composition	plasma energy (experimental) [eV]
KC8 (approximate, effective Drude value, E parallel to c, along c)	2
Pd (from infrared Drude fit)	5.7
Ag (generalized Drude model with eps infinity, optical frequencies)	9.1
SN (approximate, strongly damped edge, fibrous crystal, along perpendicular to b, 298 K)	2.4
Mo	7.5
Au (approximate, Drude plasma energy)	9
Au (unscreened Drude value)	9